Laboratory data

When CuFe2O4 (Fd-3m, inverse spinel, saturation at absolute zero, quenched from 773 K) is measured, the saturation moment per atom is 0.284 μB.

Researchers measured ErCo4B (P6/mmm, CeCo4B type, 4.2 K) and found that its saturation moment per atom is 0.85 μB.